For Pt₂Y, the band gap is zero.

Yttrium hypocarbide is a metal (Eg = 0 eV).

Y₂I₂C₂ has a band gap of 0 eV. It is a metal.

Y₄GaSbS₉ is a semiconductor whose band gap is approximately 2.06 eV.